Nb3Si is a metal, with no band gap. Na2In2SiS6 is known to have a band gap of approximately 3.27 eV.